composition, source, formation enthalpy [kJ/mol]
UO2 (298 K), experimental, -1085.7
"KHF2 (tetragonal, 298 K)", experimental, -930.9